- CsI (Tl-doped phosphor): band gap (lab-measured) 6.2 eV
- MoSe2 (layer-type): band gap (lab-measured) 1.1 eV
- In2Se3 (thin 2D layer): band gap (lab-measured) 1.38 eV
- GaAs (direct, 77 K): band gap (lab-measured) 1.51 eV
- Y2O3: band gap (lab-measured) 6.2 eV
- HgSb4S8 (p-type, 295 K): band gap (lab-measured) 1.6 eV
- Gd2O3: band gap (lab-measured) 5.3 eV
- Bi0.6Sb1.4Te3 (300 K): band gap (lab-measured) 0.2 eV
- InSb (F-43m, zincblende): band gap (lab-measured) 0.23 eV
- GaSb (direct, 0 K): band gap (lab-measured) 0.81 eV
- PbTe (cubic, 298 K): band gap (lab-measured) 0.31 eV
- GaAs0.6P0.4 (F-43m, composition approximate): band gap (lab-measured) 1.91 eV